Experimental results

YbBe13 (Fm-3c, NaZn13 type) | experimental | unit cell a = 10.239 Å
Na7U6F31 (R-3, Na7Zr6F31 type, rhombohedral, hexagonal axes, along c) | experimental | unit cell c = 9.84 Å
K0.62Na0.28Fe0.30Mg2.00Al1.76Cr0.11Ti0.06Si2.67O10(OH)2 (powder, phlogopite, natural crystal, microprobe composition) | experimental | unit cell a = 5.31 Å, b = 9.29 Å, c = 20.44 Å
SnBi6Te10 (trigonal, along a) | experimental | unit cell a = 4.39 Å